Laboratory data

PtP2 (pyrite type, for Pt-P, 298 K) by measurement -> bond length 2.401 Å
N2H5BF4 (C2/c, to F(3) site, for B-F) by measurement -> bond length 1.36 Å
Re (for Re-Re, 298 K) by measurement -> bond length 2.74 Å
Sb (arsenic type, for Sb-Sb) by measurement -> bond length 2.9 Å
Co81P19 (amorphous, for Co-Co) by measurement -> bond length 2.54 Å
V2O3 (R-3c, corundum type, mean over coordination polyhedron, for V-O) by measurement -> bond length 2.01 Å
Al2SiO5 (kyanite, mean over the six bonds of site Al4, for Al-O) by measurement -> bond length 1.896 Å
(NH4)2SbBr6 (K2PtCl6 superstructure, Sb(V) octahedron, for Sb-Br) by measurement -> bond length 2.564 Å
Mn2O7 (terminal Mn=O bonds, for Mn-O) by measurement -> bond length 1.58 Å
W2B5 (W2B5 type (hP14), for W-B) by measurement -> bond length 2.31 Å
CrO3 (terminal oxygen, for Cr-O) by measurement -> bond length 1.599 Å
NaF (face-centered cubic alkali halide, for Na-F) by measurement -> bond length 2.31 Å
H2O (P63/mmc, ice Ih, hydrogen-bonded O...O distance, for O-O) by measurement -> bond length 2.76 Å
Gd (P63/mmc, hcp, Mg type, for Gd-Gd) by measurement -> bond length 3.6 Å
K2NaPdF6 (I4/mmm, tetragonal, four short bonds of elongated octahedron, for Pd-F) by measurement -> bond length 1.95 Å
Al2Si2O5(OH)4 (Cc, nacrite, mean over tetrahedral site T2, for Si-O) by measurement -> bond length 1.62 Å